Values from experiment

Measurements on Ca0.25Fe0.75SiO3 (clinopyroxene) yield a unit cell of a = 9.78 Å, b = 9.07 Å, c = 5.25 Å. By experiment, one obtains for Fe3.4Zn0.6N (powder, perovskite-like γ', mechanosynthesised, aged at 830 K; Zn content from Rietveld site occupancy) a unit cell of a = 3.8 Å. By experiment, one obtains for KAl2(PO4)2F(H2O)4 (minyulite) a unit cell of a = 9.34 Å, b = 9.74 Å, c = 5.52 Å. By experiment, one obtains for AgNd5Se8 (I-43d, cubic, Th3P4 type) a unit cell of a = 8.86 Å. Measurements on ZnSiP2 (I-42d, chalcopyrite, 298 K) yield a unit cell of a = 5.4 Å. By experiment, one obtains for BN (hexagonal) a unit cell of a = 2.5 Å, c = 6.65 Å. By experiment, one obtains for SrAl3(PO4)2(OH)5(H2O) (R-3m, goyazite) a unit cell of a = 7.02 Å, c = 16.5 Å. By experiment, one obtains for V (Im-3m, bcc) a unit cell of a = 3.03 Å. By experiment, one obtains for CaRuO3 a unit cell of a = 5.36 Å, b = 5.53 Å, c = 7.66 Å. Measurements on Nb3Sn (Pm-3n, A15) yield a unit cell of a = 5.29 Å. By experiment, one obtains for W (powder, pure tungsten powder) a unit cell of a = 3.16 Å. Measurements on In4Se3 (orthorhombic) yield a unit cell of a = 15.3 Å, b = 12.31 Å, c = 4.08 Å. Measurements on VC0.863 (powder, V8C7 ordered cubic) yield a unit cell of a = 8.33 Å. Measurements on Rb2S5 (orthorhombic) yield a unit cell of a = 6.84 Å, b = 17.84 Å, c = 6.63 Å. Measurements on NbC0.99 yield a unit cell of a = 4.47 Å. By experiment, one obtains for HfSi2 (C49) a unit cell of a = 3.68 Å, b = 14.56 Å, c = 3.65 Å. By experiment, one obtains for Ni21.6Ge1.4B6 (Fm-3m, Cr23C6 type (tau), metastable) a unit cell of a = 10.49 Å. Measurements on TaVO5 (powder, orthorhombic) yield a unit cell of a = 11.86 Å, b = 5.52 Å, c = 6.93 Å. Measurements on Mg2SiO4 (Fd-3m, spinel) yield a unit cell of a = 8.09 Å. By experiment, one obtains for Ba3BP3O12 (orthorhombic) a unit cell of a = 7.07 Å. By experiment, one obtains for Pb2Cl2(CO3) (phosgenite) a unit cell of a = 8.14 Å, c = 8.86 Å. Measurements on IrSb3 (Im-3, skutterudite) yield a unit cell of a = 9.26 Å. By experiment, one obtains for Ag0.25Pb3.5Sb0.25Te4 (cubic) a unit cell of a = 6.44 Å. By experiment, one obtains for Tl3.5(H3O)0.5H14(PO4)8(H2O)4 a unit cell of a = 17.37 Å, b = 9.82 Å, c = 17.87 Å.